formula, source, thermal conductivity [W/(m K)]
"Cu (99.9% pure, 373 to 813 K)", measured, 377
Gd2Zr2O7, measured, 1.28
"Rh (fcc, 298 K)", measured, 150.6
"Ti2AlN (211 MAX phase, lattice part, 298 K)", measured, 11
"B4C (ceramic, commercial sintered ceramic, density 2.5 g/cm3, 298 K)", measured, 40
Cd (room temperature or 0-100 C mean), measured, 92.9
"SiO2 (amorphous, film, 320 nm thick oxide on Si)", measured, 1.4
"SiO2 (amorphous, fused quartz, 298 K)", measured, 1.17